Values from experiment

compound, source, ferroelectric Curie temperature [°C]
"BaTiO3 (ceramic, approximate, tetragonal to cubic transition)", experimental, 120